Measured properties

- AgCl (cerargyrite, cubic): density (experimental) 5.56 g/cm³
- BaF2 (0.2 mol% Ce-doped): density (experimental) 4.89 g/cm³
- AgI (α (hexagonal), 303 K): density (experimental) 5.683 g/cm³
- Ho2(SO4)3(H2O)8 (X-ray density): density (experimental) 3.15 g/cm³
- TlSCN (Pbcm): density (experimental) 4.95 g/cm³
- W2C (hexagonal (L'3), X-ray density): density (experimental) 17.34 g/cm³
- Nd2O3 (P-3m1, A): density (experimental) 7.42 g/cm³
- FeCO3 (siderite, specific gravity of mineral): density (experimental) 3.96 g/cm³
- LiZn(H2O)2(BP2O8)(H2O) (hexagonal, calculated from X-ray cell): density (experimental) 2.688 g/cm³
- Be2(BO3)(OH)(H2O) (P3, berborite, 1T, calculated from X-ray cell): density (experimental) 2.05 g/cm³
- PuS1.9: density (experimental) 8.04 g/cm³
- Al2Si4O10(OH)2 (pyrophyllite, natural, 298 K): density (experimental) 2.829 g/cm³
- Mg(ClO4)2(H2O)6 (Pmn21): density (experimental) 1.98 g/cm³
- CaBr2(H2O)6 (hexagonal): density (experimental) 2.3 g/cm³
- LiF (initial density of shock specimen): density (experimental) 2.62 g/cm³
- KFe3AlSi3O10(OH)2 (annite, 299 K): density (experimental) 3.317 g/cm³
- Ca5(PO4)3Cl (chlorapatite, 298 K): density (experimental) 3.152 g/cm³
- AgI (specific gravity): density (experimental) 5.614 g/cm³
- Lu5Si3: density (experimental) 8.884 g/cm³
- Pt0.6466Ir0.3534 (composition converted from weight percent): density (experimental) 21.79 g/cm³
- MnSO4(H2O) (C2/c, monoclinic, kieserite type): density (experimental) 2.942 g/cm³
- Ga2PbGeSe6 (orthorhombic, calculated from X-ray cell): density (experimental) 5.462 g/cm³
- In2.8Pb4Bi3.2Se13 (calculated from X-ray cell): density (experimental) 7.569 g/cm³
- CsH (cubic): density (experimental) 3.41 g/cm³
- MgAl2O4 (spinel, specific gravity): density (experimental) 3.6 g/cm³
- MgSO4(MgO)5(H2O)8: density (experimental) 2.3 g/cm³
- NpCl3 (298 K): density (experimental) 5.6 g/cm³
- NaAl3(PO4)2(OH)4 (brazilianite): density (experimental) 2.97 g/cm³
- KNbO3 (488 K): density (experimental) 4.605 g/cm³
- Zn3(PO4)2(H2O)4: density (experimental) 3.11 g/cm³
- Zn0.685Mn0.315Se (F-43m, zincblende, X-ray density): density (experimental) 4.962 g/cm³
- FeTiO3 (R-3, ilmenite, specific gravity): density (experimental) 4.7 g/cm³